Laboratory data

| composition | Néel temperature [K], experimental |
|---|---|
| FeCl2 (hexagonal magnetic-ion lattice) | 24 |
| Fe0.714Mn0.286 (fcc) | 420 |
| Sr2IrO4 (canted antiferromagnet with weak ferromagnetism) | 240 |
| TbMn0.5Fe0.5O3 (orthorhombic, Mn/Fe sublattice ordering, canted (weak ferromagnetism)) | 333 |
| TbPO4 (zircon, approximate) | 2.2 |
| Nd2CuO4 (I4/mmm, T' (Nd2CuO4 type), approximate, Cu sublattice) | 250 |
| Ho (conical ferromagnetic below 20 K) | 132 |
| TmAu2 | 3.2 |
| NiCl2 (CdCl2 type) | 50 |
| NiF2 (P42/mnm, to weak ferromagnet) | 73 |
| HoFeO3 (orthorhombic, rare-earth sublattice ordering only, hydrothermal sample) | 3.8 |
| LaMn3Mn4O12 (A-site ordered perovskite, A'-site Mn sublattice) | 21 |